{"formula": "BaTiSi3O9 (benitoite)", "source": "experimental", "birefringence": 0.05}
{"formula": "Al2O3 (R-3c, corundum, natural colour-change gem, trace impurities)", "source": "experimental", "birefringence": 0.009}
{"formula": "Sb2S3 (Pnma, at 656 nm, stibnite, difference of two measured principal indices)", "source": "experimental", "birefringence": 0.22}
{"formula": "CaMgSiO4 (monticellite)", "source": "experimental", "birefringence": 0.016}
{"formula": "Al2SiO5 (at 589 nm, sillimanite)", "source": "experimental", "birefringence": 0.017}
{"formula": "Ag3SbS3 (at 589 nm, pyrargyrite)", "source": "experimental", "birefringence": 0.203}
{"formula": "BaCO3 (Pnma, at 589 nm, witherite)", "source": "experimental", "birefringence": 0.148}
{"formula": "AlO(OH) (at 589 nm, boehmite)", "source": "experimental", "birefringence": 0.015}
{"formula": "Mg3Si2O5(OH)4 (at 589 nm, antigorite)", "source": "experimental", "birefringence": 0.008}
{"formula": "ZnSiP2 (I-42d, at 2066 nm, 300 K)", "source": "experimental", "birefringence": 0.007}
{"formula": "SiO2 (at 336850 nm, quartz, at 890 GHz)", "source": "experimental", "birefringence": 0.048}
{"formula": "KAlSi3O8 (sanidine)", "source": "experimental", "birefringence": 0.008}
{"formula": "YVO4 (I41/amd, at 1300 nm, zircon type)", "source": "experimental", "birefringence": 0.2054}
{"formula": "LiNa5Mo9O30 (at 450.2 nm)", "source": "experimental", "birefringence": 0.2545}
{"formula": "Ca2MgSi2O7 (åkermanite)", "source": "experimental", "birefringence": 0.006}
{"formula": "Ni3(AsO4)2(H2O)8 (at 589 nm, annabergite)", "source": "experimental", "birefringence": 0.065}
{"formula": "Be3Al2Si6O18 (at 589 nm, beryl, precious beryl)", "source": "experimental", "birefringence": 0.007}
{"formula": "Be3Al2Si6O18 (beryl, flux-grown synthetic emerald, Cr-doped)", "source": "experimental", "birefringence": 0.005}
{"formula": "CaSO4(H2O)2 (at 589 nm, gypsum)", "source": "experimental", "birefringence": 0.01}
{"formula": "TiO2 (P42/mnm, rutile, visible)", "source": "experimental", "birefringence": 0.287}
{"formula": "KAlSi2O6 (leucite, average value for the natural mineral)", "source": "experimental", "birefringence": 0.0005}
{"formula": "CaSiO3 (at 589 nm, wollastonite, triclinic, natural mineral)", "source": "experimental", "birefringence": 0.014}
{"formula": "KAlSi3O8 (at 589 nm, amazonite (feldspar))", "source": "experimental", "birefringence": 0.008}
{"formula": "Tl2Co(SO4)2(H2O)6 (at 589 nm, monoclinic Tutton's salt)", "source": "experimental", "birefringence": 0.0229}
{"formula": "Al2O3 (at 589 nm, corundum)", "source": "experimental", "birefringence": 0.0082}
{"formula": "Cu3(CO3)2(OH)2 (azurite)", "source": "experimental", "birefringence": 0.109}
{"formula": "BaTiO3 (orthorhombic, n_a - n_b, orthorhombic axes, a polar, 273 K)", "source": "experimental", "birefringence": 0.115}
{"formula": "SiO2 (at 589 nm, cristobalite)", "source": "experimental", "birefringence": 0.003}
{"formula": "Fe2O3 (at 589 nm, hematite)", "source": "experimental", "birefringence": 0.28}
{"formula": "NaAlSi3O8 (at 589 nm, low albite, natural mineral, gamma minus alpha)", "source": "experimental", "birefringence": 0.01}
{"formula": "FePO4(H2O)2 (at 589 nm, phosphosiderite)", "source": "experimental", "birefringence": 0.046}
{"formula": "KTiOAsO4 (at 1064 nm, nz - nx, 298 K)", "source": "experimental", "birefringence": 0.0863}